| formula | elastic constant C25 [GPa], experimental |
|---|---|
| CaMgSi2O6 (diopside) | 7 |